Laboratory data

Experiments find that Au (average value, isotropic, 298 K) has a shear modulus of 30 GPa.
Experiment gives Mg (single-crystal modulus for specimen axis along the given direction, along 44.5 deg from c) a shear modulus of 18.04 GPa.
Experiments find that Ge (300 K) has a shear modulus of 52 GPa.
Experiment gives Ag (298 K) a shear modulus of 26 GPa.